Tl₂S₅ has a 1.5 eV band gap. Eg(Tl₄SiSe₄) = 1.7 eV. ThTl₃ is a metal, with no band gap. What is the band gap of InTlSnS₄? It is approximately 1.8 eV. TlInGe₂Se₆ is a semiconductor whose band gap is approximately 2.38 eV. The band gap is 2.45 eV in TlGaS₂, against 1.56 eV in TlSbS₂. Tl₄SnSe₄ is characterized by a band gap of approximately 1.5 eV. AuTl is a metal (Eg = 0 eV). AgTlS₂ is a semiconductor with a band gap of about 1.1 eV.